Values from experiment

By experiment, one obtains for Cs3Br3(H3O)(HBr2) (mean, 9-coordinated Cs, for Cs-Br) a bond length of 3.7 Å.

Measurements on CrBr2 (C2/m, CrBr2 type, monoclinic, for Cr-Br) yield a bond length of 2.5 Å.

Measurements on Al5BO9 (mean over Al2 site AlO5 polyhedron, for Al-O, 298 K) yield a bond length of 1.9 Å.

By experiment, one obtains for K2O (antifluorite, for K-O) a bond length of 2.8 Å.

By experiment, one obtains for SiO2 (P3121, α-quartz, shorter of two distances, for Si-O, 298 K) a bond length of 1.6 Å.

Measurements on ThSiO4 (I41/amd, thorite (zircon type), four equatorial oxygens, for Th-O) yield a bond length of 2.4 Å.

By experiment, one obtains for Ca2SiB5O9(OH)5 (P21/c, howlite, shortest B-OH, four-coordinated B, for B-O) a bond length of 1.4 Å.

Measurements on SrMoO4 (I41/a, scheelite, mean distance in tetrahedron, for Mo-O) yield a bond length of 1.8 Å.